Laboratory data

Measurements on LaFeAsO0.85F0.15 (P4/nmm, polycrystal) yield a unit cell of a = 4.03 Å, c = 8.72 Å.